When KBr is measured, the Grüneisen parameter is 1.43.
When CaF2 (derived from expansion, compressibility and heat capacity) is measured, the Grüneisen parameter is 1.7.
When KCl (300 K) is measured, the Grüneisen parameter is 1.44.
When Nd is measured, the Grüneisen parameter is 0.7.
Researchers measured RbCl (Fm-3m, rock salt, 298 K) and found that its Grüneisen parameter is 1.439.
Researchers measured Mo (Im-3m, bcc) and found that its Grüneisen parameter is 1.66.
Researchers measured C (Fd-3m, diamond) and found that its Grüneisen parameter is 0.9.
When Ti is measured, the Grüneisen parameter is 1.2.
When C60 (simple cubic fullerite, approximate value, 90 to 200 K) is measured, the Grüneisen parameter is 1.
Researchers measured Al (thermodynamic value at zero pressure) and found that its Grüneisen parameter is 2.18.
Researchers measured KF and found that its Grüneisen parameter is 1.48.
Researchers measured Ba and found that its Grüneisen parameter is 0.55.
Researchers measured RbI (Fm-3m, NaCl structure) and found that its Grüneisen parameter is 1.56.
Researchers measured CdF2 and found that its Grüneisen parameter is 2.45.
Researchers measured RbF (Fm-3m, rock salt, 295 K) and found that its Grüneisen parameter is 1.411.
Researchers measured SiO2 (coesite) and found that its Grüneisen parameter is 0.41.
Researchers measured TlCl (Pm-3m, CsCl type, 298 K) and found that its Grüneisen parameter is 2.421.
Researchers measured NaCl (derived from expansion, compressibility and heat capacity) and found that its Grüneisen parameter is 1.63.
When Al (Fm-3m, fcc) is measured, the Grüneisen parameter is 2.19.
Researchers measured SrO (Fm-3m, rock salt, thermodynamic, from expansion, bulk modulus and heat capacity, 298 K) and found that its Grüneisen parameter is 1.743.
When KMgF3 (thermodynamic, from αK_T/ρC_V) is measured, the Grüneisen parameter is 1.83.
When CsBr (CsCl type, 270 K) is measured, the Grüneisen parameter is 2.05.
When YBa2Cu3O7 (optimal oxygen content, O7-δ, 293 K) is measured, the Grüneisen parameter is 1.6.
When Cr is measured, the Grüneisen parameter is 0.9.